Values from experiment

Researchers measured AgBa4Ga5As8 (orthorhombic) and found that its band gap is 0.8 eV.